| compound | isomer shift [mm/s], experimental |
|---|---|
| Ba0.15La0.85CoO3 (relative to Fe metal; high-energy line, high-spin trivalent site, for Fe, 295 K) | 0.56 |
| RbSn2F5 (against alpha-Sn, for Sn, 80 K) | 1.1 |
| FeN0.105 (Fm-3m, austenite, vs alpha-Fe at room temperature; Fe with two nearest N and N in second shell (ordered-model fit), for Fe) | 0.26 |
| Fe8(OH)16CO3 (green rust GR1, Fe(II) doublet D2, vs alpha-Fe at ambient, for Fe, 78 K) | 1.3 |
| SnS (orthorhombic, relative to BaSnO3, for Sn, 300 K) | 3.3 |
| Y1.5Gd1.5Al0.4Cr0.4Fe4.2O12 (Ia-3d, powder, garnet, against α-Fe at room temperature; octahedral (a) site, for Fe, 298 K) | 0.38 |
| YBa2Cu2.95Fe0.05O7 (relative to bcc Fe; component D-1 (Cu1 site); slow-cooled in air from 1193 K, oxygen content 7-x, for Fe, 298 K) | 0.03 |
| FeNiF5(H2O)2 (relative to metallic Fe, for Fe, 80 K) | 0.53 |
| CsI (127I, relative to ZnTe, for I) | 0.12 |
| TeF4 (against 125I/Cu, for Te, 82 K) | 0.4 |
| PbFe0.5Ta0.5O3 (perovskite, relative to metallic iron, for Fe, 298 K) | 0.4 |
| K2FeO4 (relative to alpha-Fe, for Fe) | -0.9 |
| NH4FeF4 (powder, relative to α-Fe at room temperature, for Fe, 293 K) | 0.44 |
| FeTiO3 (relative to metallic Fe, for Fe, 298 K) | 1.1 |
| EuOF (against Eu2O3, for Eu, 298 K) | -0.72 |
| Fe2Ti (P63/mmc, hexagonal Laves, against stainless steel, for Fe, 298 K) | -0.19 |